Laboratory data

[lab-measured] Au0.0055Ag0.9945 (1 wt% Au, 100 K): resistivity = 0.627 μΩ cm
[lab-measured] Zn (hexagonal, along c, 273 K): resistivity = 5.58 μΩ cm
[lab-measured] YBa2Cu3O6.95 (film, c-oriented on MgO, oxygen content inferred from c, in the basal plane, 300 K): resistivity = 250 μΩ cm
[lab-measured] Bi (conductivity, direction of lowest conductivity, 300 K): resistivity = 129.9 μΩ cm
[lab-measured] Au (conductivity, rounded to one figure, 293 K): resistivity = 2 μΩ cm
[lab-measured] As (rhombohedral, along a, 295 K): resistivity = 25.5 μΩ cm
[lab-measured] Au0.99Pt0.01 (1 at.% impurity dissolved in Au): resistivity = 3.3 μΩ cm
[lab-measured] Sc (average, 295 K): resistivity = 61 μΩ cm